{"formula": "MnCO3 (at 589 nm, rhodochrosite, greatest principal value)", "source": "measured", "refractive index": 1.8}
{"formula": "Ge (at 545 nm)", "source": "measured", "refractive index": 5.2}
{"formula": "KCl (at 10000 nm)", "source": "measured", "refractive index": 1.4}
{"formula": "CaV6O16(H2O)9 (P21/m, at 589 nm, hewettite, least principal value)", "source": "measured", "refractive index": 1.8}
{"formula": "SiO2 (amorphous, at 588 nm, synthetic fused silica, HPFS 7980)", "source": "measured", "refractive index": 1.5}
{"formula": "Pb4Cu(SO4)2(OH)6 (at 589 nm, chenite, greatest principal value)", "source": "measured", "refractive index": 1.9}
{"formula": "SrLaAlO4 (at 589 nm, greatest principal value)", "source": "measured", "refractive index": 2}
{"formula": "La(PO3)3 (amorphous, at 546.1 nm)", "source": "measured", "refractive index": 1.6}
{"formula": "Ca3Al2O6(H2O)8 (at 589 nm, along c)", "source": "measured", "refractive index": 1.5}
{"formula": "Al2Si2O5(OH)4 (at 589 nm, dickite, least principal value)", "source": "measured", "refractive index": 1.6}
{"formula": "Al2(PO4)F2(OH)(H2O)7 (Fddd, at 589 nm, fluellite, natural, Hagendorf, least principal value)", "source": "measured", "refractive index": 1.5}
{"formula": "SiO2 (amorphous, at 9615 nm, vitreous silica, at 1040 cm-1, peak of n in Si-O-Si stretch band)", "source": "measured", "refractive index": 3}